CaSnO₃
Gap: 4.4 eV

ZnMn₂O₄
Gap: 1.7 eV